Measured properties

According to lab measurements, AlN (film, h-AlN, A1, nanocrystalline film deposited at 400 C) has a zone-centre LO phonon of 870 cm⁻¹.
In the laboratory, In0.53Ga0.47As (film, GaAs-like mode, 1.43 um film on InP, 300 K) shows a zone-centre LO phonon of 270 cm⁻¹.
According to lab measurements, GaN (P63mc, wurtzite, A1) has a zone-centre LO phonon of 734 cm⁻¹.
In the laboratory, ThO2 (Fm-3m, fluorite) shows a zone-centre LO phonon of 568 cm⁻¹.
In the laboratory, KBr (Fm-3m, rock-salt) shows a zone-centre LO phonon of 163 cm⁻¹.
According to lab measurements, EuS (300 K) has a zone-centre LO phonon of 266 cm⁻¹.
According to lab measurements, CuCl (from spacing of broad-band emission structure, low temperature) has a zone-centre LO phonon of 210 cm⁻¹.
According to lab measurements, AlN has a zone-centre LO phonon of 910 cm⁻¹.
According to lab measurements, ZnO (P63mc, film, wurtzite, A1, single-layer nanocrystalline film) has a zone-centre LO phonon of 576 cm⁻¹.
In the laboratory, CdS shows a zone-centre LO phonon of 300 cm⁻¹.
According to lab measurements, AlN (P63mc, film, wurtzite, E1, heteroepitaxial, residual stress) has a zone-centre LO phonon of 912 cm⁻¹.
According to lab measurements, ZnO (P63mc, wurtzite, A1) has a zone-centre LO phonon of 573 cm⁻¹.
According to lab measurements, AlN (P63mc, E1, 77 K) has a zone-centre LO phonon of 912 cm⁻¹.
According to lab measurements, GaAs (film, undoped cap layer on AlGaAs/GaAs heterostructure) has a zone-centre LO phonon of 291 cm⁻¹.
In the laboratory, CdS (P63mc, film, wurtzite, A1, MOCVD film on Si) shows a zone-centre LO phonon of 303 cm⁻¹.
In the laboratory, NiO (green NiO, 298 K) shows a zone-centre LO phonon of 580 cm⁻¹.
In the laboratory, AlN (P63mc, wurtzite, A1) shows a zone-centre LO phonon of 889 cm⁻¹.
According to lab measurements, InN (P63mc, film, wurtzite, A1) has a zone-centre LO phonon of 585 cm⁻¹.
In the laboratory, Al0.24Ga0.76N (film, A1, along c) shows a zone-centre LO phonon of 781 cm⁻¹.
In the laboratory, C (diamond) shows a zone-centre LO phonon of 1330 cm⁻¹.
According to lab measurements, GaAs (undoped, no free carriers) has a zone-centre LO phonon of 296 cm⁻¹.
According to lab measurements, CdS0.41Te0.59 (film, CdS-like LO mode of alloy, 10 K) has a zone-centre LO phonon of 276 cm⁻¹.
In the laboratory, ZnO (P63mc, film, wurtzite) shows a zone-centre LO phonon of 580 cm⁻¹.
In the laboratory, GaN (P63mc, wurtzite, A1) shows a zone-centre LO phonon of 737 cm⁻¹.
In the laboratory, CsI shows a zone-centre LO phonon of 90 cm⁻¹.
In the laboratory, AlN (P63mc, wurtzite, E1, 300 K) shows a zone-centre LO phonon of 911 cm⁻¹.
According to lab measurements, Al0.15Ga0.85N (film, E1, strained on GaN, in the basal plane) has a zone-centre LO phonon of 775 cm⁻¹.
According to lab measurements, KF has a zone-centre LO phonon of 326 cm⁻¹.
In the laboratory, CsI (Pm-3m, CsCl type) shows a zone-centre LO phonon of 88 cm⁻¹.
According to lab measurements, SiC (F-43m, 3C, 6 K) has a zone-centre LO phonon of 974 cm⁻¹.
In the laboratory, SrF2 (fluorite) shows a zone-centre LO phonon of 366 cm⁻¹.
In the laboratory, Ga0.47In0.53As (InAs-like mode) shows a zone-centre LO phonon of 233 cm⁻¹.